Q: What effective paramagnetic moment has been measured for Rb2VF6 (approximate value, for V, 295 K)?
A: 1.7 μB.

Task: give the experimental result for VCl2(H2O)4 (for V, 298 K).
Answer: effective paramagnetic moment 3.9 μB